{"formula": "V (cubic, 298 K)", "source": "experimental", "elastic constant C11 [GPa]": 230}
{"formula": "Yb", "source": "experimental", "elastic constant C11 [GPa]": 18.6}
{"formula": "PbS", "source": "experimental", "elastic constant C11 [GPa]": 124}
{"formula": "SiO2 (Fd-3, dodecasil-3C)", "source": "experimental", "elastic constant C11 [GPa]": 55}
{"formula": "Li (adiabatic, 298 K)", "source": "experimental", "elastic constant C11 [GPa]": 13.5}
{"formula": "Ag0.9647Zn0.0353 (298 K)", "source": "experimental", "elastic constant C11 [GPa]": 123}
{"formula": "La3Ga5SiO14 (langasite)", "source": "experimental", "elastic constant C11 [GPa]": 188.75}
{"formula": "Pb0.9823Tl0.0177 (296 K)", "source": "experimental", "elastic constant C11 [GPa]": 49.33}
{"formula": "Fe (α, 293 K)", "source": "experimental", "elastic constant C11 [GPa]": 242}
{"formula": "GaAs (zinc blende)", "source": "experimental", "elastic constant C11 [GPa]": 118.8}
{"formula": "SnO2 (P42/mnm, cassiterite (rutile structure), 298 K)", "source": "experimental", "elastic constant C11 [GPa]": 261.7}
{"formula": "Y3Al5O12 (Ia-3d, garnet, Nd-doped)", "source": "experimental", "elastic constant C11 [GPa]": 333}
{"formula": "InSb (F-43m, zincblende, 298 K)", "source": "experimental", "elastic constant C11 [GPa]": 68.47}
{"formula": "Ca3Al2Si3O12 (grossular, garnet, 99 mol% grossular, 298 K)", "source": "experimental", "elastic constant C11 [GPa]": 321.7}
{"formula": "Pd (fcc)", "source": "experimental", "elastic constant C11 [GPa]": 234.1}
{"formula": "FeS2 (Pa-3, pyrite, 573 K)", "source": "experimental", "elastic constant C11 [GPa]": 375.4}
{"formula": "PbF2 (Fm-3m, fluorite)", "source": "experimental", "elastic constant C11 [GPa]": 88.8}
{"formula": "Au (Fm-3m, A1, adiabatic, 298 K)", "source": "experimental", "elastic constant C11 [GPa]": 192.2}
{"formula": "ZrSiO4 (zircon, nonmetamict, 298 K)", "source": "experimental", "elastic constant C11 [GPa]": 424.3}
{"formula": "BaF2 (300 K)", "source": "experimental", "elastic constant C11 [GPa]": 89.1}
{"formula": "Li2B4O7 (constant electric field)", "source": "experimental", "elastic constant C11 [GPa]": 135}
{"formula": "TlBr (700 K)", "source": "experimental", "elastic constant C11 [GPa]": 26.9}
{"formula": "Ar (solid, 0 K)", "source": "experimental", "elastic constant C11 [GPa]": 4.39}
{"formula": "InSb (cubic)", "source": "experimental", "elastic constant C11 [GPa]": 66.7}
{"formula": "Ho (P63/mmc, hcp)", "source": "experimental", "elastic constant C11 [GPa]": 76.5}
{"formula": "NiAl", "source": "experimental", "elastic constant C11 [GPa]": 212}
{"formula": "Al2SiO5 (andalusite, 298 K)", "source": "experimental", "elastic constant C11 [GPa]": 233}
{"formula": "Dy", "source": "experimental", "elastic constant C11 [GPa]": 74}
{"formula": "Ge (adiabatic, 298 K)", "source": "experimental", "elastic constant C11 [GPa]": 128.5}
{"formula": "CdS (hexagonal, 293 K)", "source": "experimental", "elastic constant C11 [GPa]": 77.8}
{"formula": "HgSe (F-43m, sphalerite)", "source": "experimental", "elastic constant C11 [GPa]": 61}
{"formula": "Au (296.5 K)", "source": "experimental", "elastic constant C11 [GPa]": 192.44}